Band gap
- zirconium pentatelluride (ZrTe5): 0.07 eV
- zirconium(II) iodide: 0.1 eV
- ZrRuAs: 0 eV
- zirconium diselenide (ZrSe2): 1.2 eV
- ZrSSe: 1.46 eV
- Pb3Zr5: 0 eV